Laboratory data

- BaFe2As2 (stripe order, orthorhombic low-temperature phase): magnetic order (experimental) antiferromagnetic
- (V0.989Cr0.011)2O3 (low-temperature insulating phase): magnetic order (experimental) antiferromagnetic
- KFeCl3 (double-chain structure): magnetic order (experimental) antiferromagnetic
- Nd2PdSi3: magnetic order (experimental) ferromagnetic
- Fe3NiN (perovskite): magnetic order (experimental) ferromagnetic
- La1.2Sr1.5Ca0.3Mn1.99Cu0.01O7 (I4/mmm, ceramic, Sr3Ti2O7 type, 3D order below about 45 K): magnetic order (experimental) ferromagnetic
- Cu2MnAl (Heusler): magnetic order (experimental) ferromagnetic
- Dy (below about 85 K; helical antiferromagnet above): magnetic order (experimental) ferromagnetic
- Sm2CuO4 (non-collinear, Cu sublattice): magnetic order (experimental) antiferromagnetic
- Tb (P63/mmc, hcp): magnetic order (experimental) ferromagnetic
- TmCu3Fe4O12 (Pn-3, A-site-ordered quadruple perovskite): magnetic order (experimental) ferrimagnetic
- Dy (collinear, moments in basal plane, below Curie point): magnetic order (experimental) ferromagnetic